Experimental results

As measured, RbNiCl3 (P63/mmc, hexagonal) is found to have a Néel temperature of 11 K.

YMnO3 (approximate) was studied experimentally, and its Néel temperature equals 77 K.

Tm (incommensurate order; ferrimagnetic-type order at lower temperature) was studied experimentally, and its Néel temperature equals 58 K.

As measured, UPb3 (Pm-3m, AuCu3 type) is found to have a Néel temperature of 32 K.

NaMn7O12 (second transition, square-planar A'-site Mn ordering) was studied experimentally, and its Néel temperature equals 90 K.

MnWO4 (wolframite) was studied experimentally, and its Néel temperature equals 13.5 K.

As measured, Gd0.7Ce0.3 is found to have a Néel temperature of 110 K.

BiCr0.4Ga0.6O3 (R3c, powder, no specific heat anomaly) was studied experimentally, and its Néel temperature equals 18 K.

YbMnO3 (hexagonal, Mn sublattice ordering, for Mn) was studied experimentally, and its Néel temperature equals 80 K.

GdS (approximate value) was studied experimentally, and its Néel temperature equals 50 K.

FeO (rhombohedral) was studied experimentally, and its Néel temperature equals 198 K.

As measured, HoMnO3 is found to have a Néel temperature of 76 K.

As measured, LaMnO3 is found to have a Néel temperature of 120 K.

NaFeGe2O6 (C2/c, powder, pyroxene, monoclinic C2/c, inflection point of susceptibility) was studied experimentally, and its Néel temperature equals 15 K.

As measured, UAs (first-order transition to type I structure) is found to have a Néel temperature of 123.5 K.

SrFe2As2 (coincident structural and magnetic transition) was studied experimentally, and its Néel temperature equals 205 K.